formula & method & refractive index \\
\hline
YLiF4 (at 633 nm) & experiment & 1.477 \\
MgO (polycrystal, near infrared transmission peak) & experiment & 1.7 \\
(NPCl2)6 (triclinic, middle principal value) & experiment & 1.649 \\
KLi3Sn2Si12O30 (at 589 nm, brannockite, along c) & experiment & 1.566 \\
Ca4Al2SO10(H2O)12 (at 589 nm, monosulphate, along c) & experiment & 1.488 \\
Cu (at 250 nm) & experiment & 1.4 \\
CdSe (long-wavelength limit, n infinity) & experiment & 2.42 \\
CaCO3 (at 589 nm, biaxial polymorph, least principal value) & experiment & 1.53 \\
Zn2(AsO4)(OH)(H2O) (at 589 nm, legrandite, approximate) & experiment & 1.709 \\
K2Pu(NO3)6 (at 589 nm, greatest principal value) & experiment & 1.658 \\
AlPO4 (at 1000 nm, berlinite, along c) & experiment & 1.5285 \\
Tl (film, at 580 nm) & experiment & 1.1135 \\